formula & method & microindentation hardness [kgf/mm²] \\
\hline
Y2C3 (load 50 g) & experiment & 910 \\
Cu (film, deposited at 180 C, 298 K) & experiment & 170 \\
Mg7Zn3 (25 g load, plates in as-solidified alloy) & experiment & 320 \\
Mg0.972Zn0.028 (αMg, 25 g load, primary phase in as-solidified alloy) & experiment & 128 \\
ZrC (cubic) & experiment & 2930 \\
Al97.60Cu1.3Mg0.38Mn0.39Si0.16Cr0.13Ti0.04 (polycrystal, solid solution, homogenized at 500 C and quenched) & experiment & 145 \\
ZrB12 (Fm-3m, D2f (UB12 type)) & experiment & 2500 \\
NbSi2 (CrSi2 type, 100 g load) & experiment & 1050 \\
UAl4 (135 g load) & experiment & 382 \\
ZnSnAs2 (I-42d, chalcopyrite) & experiment & 455 \\
CuI (10 g load) & experiment & 19.2 \\
Mg7Zn3 (25 g load, matrix phase in as-solidified alloy, 27.7 at.% Zn) & experiment & 322 \\
Cu2SnS3 & experiment & 283 \\
Mg2Si (Fm-3m, CaF2 type, 298 K) & experiment & 457 \\
AgInTe2 (10 and 20 g loads) & experiment & 118 \\
Nb2C (P63/mmc, L'3 type, 50 g load) & experiment & 2123 \\
Ag1.5In3.5Te6 (I-4, polycrystal, thiogallate) & experiment & 240 \\
Mn0.72Co0.28S (Fm-3m, α, quenched solid solution) & experiment & 240 \\
NdS ((100) face, 50 g load, cleavage plane) & experiment & 220 \\
Ni (film, deposited at 554 °C, grain size 26 um, 298 K) & experiment & 96.6 \\
ZrB2 (50 g load, 293 K) & experiment & 2200 \\
ZrB12 (Fm-3m, D2f, cubic, 50 g load) & experiment & 2500 \\
Mn0.35Fe0.65S (Fm-3m, α, quenched solid solution) & experiment & 300 \\
NbAl3 & experiment & 845 \\